Experimental results

| composition | unit cell, lab-measured |
|---|---|
| Sr1.2872NiO3 (modulated composite structure with two c repeats) | a = 9.518 Å |
| Cu2ZnSiS4 (α, orthorhombic) | b = 6.4 Å |
| KAlSi2O6 (leucite, a and c equal at this temperature, 898 K) | a = 13.4 Å |
| YTc2 (P63/mmc, MgZn2 type (C14)) | a = 5.373 Å, c = 8.847 Å |
| Ca3ZrMgGe3O12 (Ia-3d, garnet) | a = 12.51 Å |
| K2TiSi3O9(H2O) (powder) | a = 9.908 Å, b = 12.944 Å, c = 7.138 Å |
| MgCe2(CO3)4 (sahamalite) | b = 16.21 Å, c = 4.63 Å |
| Al2O3 (θ) | a = 11.74 Å |
| SrSO4 (celestite) | b = 5.352 Å |
| Na2Pr6(Ge2O7)2(Ge4O12) (triclinic) | a = 7.18 Å, b = 11.61 Å, c = 7.04 Å |
| NaClO3 (P213, 298 K) | a = 6.568 Å |
| Ni13P3Sn8 (powder, T4, triclinic Ni13P3Sn8 type) | a = 6.475 Å |
| Li5PuO6 (hexagonal) | a = 5.19 Å, c = 14.48 Å |
| Pb4O2(OH)2(SO3S) (sidpietersite) | a = 7.455 Å, b = 6.496 Å, c = 11.207 Å |
| U3Sb4 (I-43d, Th3P4 type) | a = 9.112 Å |
| Mn9(OH)9(H2O)2(AsO3)(AsO4)2 (synadelphite) | a = 10.754 Å, b = 18.865 Å, c = 9.884 Å |